Laboratory data

Si (Fd-3m, diamond) by measurement -> melting point 1420 °C
AlBr3 by measurement -> melting point 97.4 °C
Pt by measurement -> melting point 1753 °C
NaSbO3 (powder) by measurement -> melting point 1427 °C